Measurements on Bi (sublimation enthalpy at 298 K, 298 K) yield a cohesive energy of 207 kJ/mol. Measurements on Na (0 K) yield a cohesive energy of 108 kJ/mol. By experiment, one obtains for Pb (atomisation enthalpy at 298 K, 298 K) a cohesive energy of 196 kJ/mol. Measurements on Pt (standard enthalpy of atomisation at 298.15 K, 298 K) yield a cohesive energy of 565 kJ/mol.